When Si (n-type Si, silicide formed by rapid thermal annealing, ideality factor 1.08, with TiSi2) is measured, the Schottky barrier for electrons is 0.52 eV.

Researchers measured Al0.15Ga0.85N (film, 1e+17 carriers per cm³, n-type, MOVPE epilayer, with Ni) and found that its Schottky barrier for electrons is 1.25 eV.

Researchers measured Si ((111) face, 2 Å V on (7x7) surface, reacted by annealing; saturation value from 350 C to 500 C, with VSi2) and found that its Schottky barrier for electrons is 0.64 eV.

When SiC (P63mc, (0001) face, 4H, annealed at 300 C, with Pd) is measured, the Schottky barrier for electrons is 0.89 eV.

Researchers measured CdSe (n-type, highest reported value, with Au, 300 K) and found that its Schottky barrier for electrons is 0.7 eV.

When Hg0.4Cd0.6Te (film, n-type, unimplanted, with Au) is measured, the Schottky barrier for electrons is 0.79 eV.

When GaAs (film, effective barrier, epitaxial τ MnAl with AlAs interlayer on n-type GaAs, ideality 1.1, with MnAl) is measured, the Schottky barrier for electrons is 1.03 eV.

Researchers measured CdTe (n-type, with Ag, 300 K) and found that its Schottky barrier for electrons is 0.66 eV.